Table 8. Energy gap of some solids
Material	Eg (eV)
KCeSe4	1.59
Ce2S3	2.0